[lab-measured] (NH4)2SnCl6 (for Sn-Cl): bond length = 2.41 Å
[lab-measured] Cd(Hg2)2Hg3O4(CrO4)2 (P-1, mean over CdO6 octahedron, for Cd-O): bond length = 2.29 Å
[lab-measured] ScN (for Sc-N): bond length = 2.25 Å
[lab-measured] K2Mo8O16 (Mo(1)-O(2'), regular clusters, for Mo-O): bond length = 2.121 Å
[lab-measured] RuO2 (rutile type, the four equal bonds of the octahedron, for Ru-O): bond length = 1.985 Å
[lab-measured] S (S12, for S-S): bond length = 2.053 Å
[lab-measured] BaIrO3 (C2/c, powder, 6H, Ir2-Ir2 within face-sharing dimer, for Ir-Ir): bond length = 2.71 Å
[lab-measured] HCrO2 (O...O distance across hydrogen bond, for O-O): bond length = 2.49 Å
[lab-measured] Cu(NO3)2(H2O)2.5 (C2/c, for Cu-O): bond length = 1.959 Å
[lab-measured] LiF (Fm-3m, rocksalt, for Li-F, 293 K): bond length = 2.014 Å
[lab-measured] NbOCl2 (longer of two Nb-O distances, for Nb-O): bond length = 2.11 Å
[lab-measured] OsO4 (mean within the tetrahedral molecule in the molecular crystal, for Os-O): bond length = 1.7 Å
[lab-measured] Er2RhSi3 (hP24-Er2RhSi3 type, for Er-Rh): bond length = 2.992 Å
[lab-measured] BaCrO3 (P63/mmc, 14H, Cr(3)-O(1), for Cr-O): bond length = 1.9 Å
[lab-measured] CeOBr (to four Br in same layer, for Ce-Br): bond length = 3.29 Å
[lab-measured] YBa2Cu3O7 (Pmmm, orthorhombic, for Cu-O, 298 K): bond length = 1.92 Å